composition & method & unit cell \\
\hline
CdS (F-43m, film, cubic (zincblende), chemical bath deposited on ITO, annealed in H2+N2 at 400 C) & experiment & a = 5.8 Å \\